| compound | Grüneisen parameter, experimental |
|---|---|
| Sb (from measured expansion, compressibility, heat capacity, 298 K) | 0.92 |
| FeS2 (from measured expansion, compressibility, heat capacity, 298 K) | 1.47 |
| KCl (500 K) | 1.43 |
| Al (Fm-3m, fcc, lattice part, low-temperature limit (T to 0 K)) | 2.6 |